Measured properties

Fe0.942Si0.058 (polycrystal, average high-angle boundaries, 1373 K) was studied experimentally, and its grain-boundary energy equals 0.617 J/m².